composition	electron mass (experimental) [m_e]
InSb	0.01
CdSe (apparent cyclotron mass for H perpendicular to c, photon energy 73.4 meV, above LO phonon energy, 150 to 300 K)	0.11
InP (band-edge, conduction band minimum at zone centre)	0.082
Ge (cyclotron mass, light electron branch, along [110], 1 K)	0.099
SiC (F-43m, 3C, transverse)	0.24
Ga0.5In0.5Sb (polycrystal, 1.2e+19 carriers per cm³, n-type, 300 K)	0.065
InSb (1e+17 carriers per cm³, n-type, approximate value)	0.02
PbTe (band curvature mass of one valley, longitudinal, 298 K)	0.21
Te (in the basal plane)	0.1
SiC (P63mc, 6H, longitudinal)	2
InN (film, conduction band minimum, extrapolated to zero carrier density)	0.07
InSb (F-43m, zincblende, conductivity, 300 K)	0.013
InSb (bare band-edge mass, polaron effect removed, near room temperature, 298 K)	0.012
CuBr	0.3
InAs (Gamma valley)	0.026
CdS (hexagonal)	0.21